Laboratory data

Q: What cohesive energy has been measured for Ga2Se3?
A: 3.37 eV per atom.